Values from experiment

According to lab measurements, Pt (1600 K) has a Seebeck coefficient of -25.67 μV/K.
In the laboratory, Ge (1e+14 carriers per cm³, n-type, As-doped, 300 K) shows a Seebeck coefficient of -1100 μV/K.
According to lab measurements, NaCo2O4 (p-type, 300 K) has a Seebeck coefficient of 100 μV/K.
According to lab measurements, Cu (Fm-3m, fcc) has a Seebeck coefficient of 1.72 μV/K.
According to lab measurements, CuAlO2 (film, 4.4e+17 carriers per cm³, p-type, reactive DC sputtered, 60 min anneal, carrier density at room temperature, 470 K) has a Seebeck coefficient of 520 μV/K.
According to lab measurements, La (older Pb reference scale, 273 K) has a Seebeck coefficient of 1.3 μV/K.
In the laboratory, Zr (older Pb reference scale, 150 K) shows a Seebeck coefficient of 7.5 μV/K.
In the laboratory, Bi2Te3 (film, 1.1e+20 carriers per cm³, n-type, sputtered, annealed at 350 C) shows a Seebeck coefficient of -134.4 μV/K.